Experimental results

## NaBr (cubic)
Lab-measured results
unit cell: a = 5.977 Å

## Rh3Sn2 (P63/mmc, partially filled NiAs type (B8), saturated with Rh, about 37.6 at.% Sn)
Lab-measured results
unit cell: a = 4.34 Å, c = 5.553 Å

## Ba2In2O5 (brownmillerite)
Lab-measured results
unit cell: a = 6.096 Å, b = 16.868 Å, c = 5.996 Å

## Zr0.72Y0.28O1.862 (cubic)
Lab-measured results
unit cell: a = 5.16 Å

## CuZn2 (danbaite)
Lab-measured results
unit cell: a = 7.761 Å

## ZnMn2O4 (tetragonally distorted spinel)
Lab-measured results
unit cell: a = 8.077 Å

## K2(VO)2(HPO4)3(H2O)1.125
Lab-measured results
unit cell: a = 6.404 Å, b = 8.951 Å, c = 12.07 Å

## ThSe2 (PbCl2 type, Pmnb setting)
Lab-measured results
unit cell: a = 4.435 Å

## Eu5(PO4)3OH (apatite)
Lab-measured results
unit cell: a = 9.73 Å, c = 7.22 Å

## ZrSbRh (F-43m, MgAgAs type (half-Heusler))
Lab-measured results
unit cell: a = 6.261 Å

## LiYO2 (powder, monoclinic)
Lab-measured results
unit cell: a = 6.12 Å, b = 6.18 Å, c = 6.21 Å

## KBiO3 (Pn-3, KSbO3 type)
Lab-measured results
unit cell: a = 10.016 Å

## S
Lab-measured results
unit cell: a = 10.46 Å, b = 12.87 Å, c = 24.49 Å

## Si3N4 (β)
Lab-measured results
unit cell: c = 2.917 Å

## GaNi (Pm-3m, β, CsCl type)
Lab-measured results
unit cell: a = 2.879 Å

## HfC0.99
Lab-measured results
unit cell: a = 4.64 Å

## KHCO3 (kalicinite)
Lab-measured results
unit cell: a = 15.154 Å, b = 5.619 Å

## SrTiO3 (Pm-3m, cubic perovskite)
Lab-measured results
unit cell: a = 3.89 Å

## Rb2O
Lab-measured results
unit cell: a = 6.754 Å

## Dy2NiMoO6 (rock-salt-ordered double perovskite)
Lab-measured results
unit cell: a = 5.242 Å, b = 5.547 Å, c = 7.503 Å

## AgNbO3 (III, orthorhombic, 293 K)
Lab-measured results
unit cell: a = 11.212 Å, b = 15.66 Å, c = 11.101 Å

## Sn20Cu4As22Br8 (clathrate-I)
Lab-measured results
unit cell: a = 11.068 Å

## PbZrS3 (orthorhombic)
Lab-measured results
unit cell: a = 9.013 Å, b = 3.766 Å, c = 13.924 Å

## EuBa2Cu3O7 (nominal O7)
Lab-measured results
unit cell: c = 11.693 Å

## MnP (B31)
Lab-measured results
unit cell: a = 5.241 Å, b = 3.181 Å, c = 5.903 Å

## CsI (Pm-3m, CsCl type, 298 K)
Lab-measured results
unit cell: a = 4.57 Å

## PrNi3 (R-3m, powder, PuNi3 type)
Lab-measured results
unit cell: a = 5.035 Å, c = 24.82 Å

## Er(OH)MoO4 (hydrothermally grown, monoclinic)
Lab-measured results
unit cell: a = 5.15 Å, b = 12.31 Å, c = 6.63 Å

## NaK3(SO4)2 (P-3m1)
Lab-measured results
unit cell: a = 5.67 Å, c = 7.34 Å

## Na2CO3 (natrite, γ)
Lab-measured results
unit cell: a = 8.906 Å, b = 5.238 Å, c = 6.045 Å

## NaFe3Al6(BO3)3Si6O18(OH)4 (R3m, schorl)
Lab-measured results
unit cell: a = 15.992 Å, c = 7.172 Å

## Cu3Ti3O (cubic)
Lab-measured results
unit cell: a = 11.265 Å